Laboratory data

compound, source, unit cell
"Sr8Al8Ga8Si30 (I-43m, powder, type VIII clathrate, 298 K)", measured, a = 10.442 Å
"V3Si (Pm-3n, Cr3Si type, alloy containing 0.29 at.% B)", measured, a = 4.725 Å
Na0.995Li0.005V2O5, measured, "a = 11.316 Å, b = 3.612 Å, c = 4.803 Å"
Ni9S8 (godlevskite), measured, "b = 11.263 Å, c = 9.457 Å"
"Ba5SrNd2Fe4O15 (P63mc, Ba6Nd2Al4O15 type)", measured, "a = 11.73 Å, c = 7.015 Å"
LuI3 (BiI3 type), measured, "a = 7.39 Å, c = 20.71 Å"
"CeAu0.6Ga3.4 (I4/mmm, Al4Ba type)", measured, "a = 4.353 Å, c = 10.586 Å"
"Ir3Si4 (powder, Rh3Si4 type)", measured, c = 5.772 Å
CdS (hexagonal), measured, "a = 4.136 Å, c = 6.713 Å"
"MoCo3 (P63/mmc, Ni3Sn type)", measured, a = 5.13 Å
"SrAg2Ge2 (I4/mmm, ThCr2Si2 type)", measured, "a = 4.45 Å, c = 10.85 Å"
"K3Co(NO2)6 (Fm-3, K3Co(NO2)6 type)", measured, a = 10.4 Å
"YBa2Cu3O7 (orthorhombic, perovskite-like, oxygen-deficient)", measured, "a = 3.82 Å, b = 3.89 Å, c = 11.68 Å"
"(La0.20Sm0.20Dy0.21Er0.20Nd0.19)2O3 (Ia-3, powder, C-type bixbyite, annealed at 800 C, 38 nm crystallites, minor B-type present)", measured, a = 10.903 Å
"NiTa2O6 (P42/mnm, tetragonal, FeTa2O6 type)", measured, "a = 4.71 Å, c = 9.12 Å"
"MgRh2O4 (Fd-3m, spinel)", measured, a = 8.53 Å
PuAu3 (hexagonal), measured, "a = 12.716 Å, c = 9.21 Å"
"RuSe2 (Pa-3, pyrite)", measured, a = 5.921 Å
Ho4GaSbS9 (orthorhombic), measured, "a = 13.427 Å, b = 13.756 Å, c = 13.954 Å"
"BaPt4Ge12 (Im-3, filled skutterudite)", measured, a = 8.684 Å
"ZnMn2O4 (H1_1 type, tetragonal)", measured, "a = 5.75 Å, c = 9.17 Å"
Al5BO9 (mullite type), measured, "a = 7.621 Å, b = 7.621 Å, c = 2.833 Å"
"CeCu9.92Mn1.08 (Ce(Mn0.55Ni0.45)11 type, approximate composition, Mn-poor limit)", measured, "a = 8.353 Å, c = 4.945 Å"
Na2Ta8O21 (orthorhombic), measured, "a = 12.43 Å, b = 37.29 Å, c = 3.9 Å"